{"formula": "Dy8CoGa3 (Pr8CoGa3 type)", "source": "measured", "unit cell": "a = 10.014 Å, c = 6.871 Å"}
{"formula": "CsNi0.75Mn0.25F3 (R-3m, 9L perovskite, BaRuO3 type)", "source": "measured", "unit cell": "a = 6.187 Å, c = 22.46 Å"}
{"formula": "Y2.90Fe4.70Si0.40O12 (Ia-3d, garnet)", "source": "measured", "unit cell": "a = 12.34 Å"}
{"formula": "Al71Co14.5Ni14.5 (PD2 pseudo-decagonal approximant, nominal composition, 298 K)", "source": "measured", "unit cell": "a = 23.2 Å, b = 32.3 Å, c = 4.1 Å"}